{"formula": "Na3Mg(CO3)2Cl (northupite, calculated from unit cell)", "source": "measured", "density [g/cm³]": 2.4}
{"formula": "LuAlO3 (perovskite, Ce-doped scintillator)", "source": "measured", "density [g/cm³]": 8.3}
{"formula": "ZrSiO4 (I41/amd, zircon)", "source": "measured", "density [g/cm³]": 4.64}
{"formula": "(NH4)2Fe(SO4)2(H2O)6 (P21/c, mohrite)", "source": "measured", "density [g/cm³]": 1.862}
{"formula": "NiS (R3m, millerite, from specific gravity of mineral)", "source": "measured", "density [g/cm³]": 5.5}
{"formula": "CaSiO3 (β, wollastonite)", "source": "measured", "density [g/cm³]": 2.915}
{"formula": "CaV6O16(H2O)3 (metahewettite, partially dehydrated material)", "source": "measured", "density [g/cm³]": 2.942}
{"formula": "Sb2O3 (orthorhombic)", "source": "measured", "density [g/cm³]": 5.7}
{"formula": "CaCr2O7(H2O)3 (303 K)", "source": "measured", "density [g/cm³]": 2.37}
{"formula": "CuHoPbSe3 (orthorhombic)", "source": "measured", "density [g/cm³]": 7.827}
{"formula": "Ni (initial density of shock-wave samples)", "source": "measured", "density [g/cm³]": 8.896}
{"formula": "CuPb(SO4)(OH)2 (linarite, calculated from X-ray cell)", "source": "measured", "density [g/cm³]": 5.31}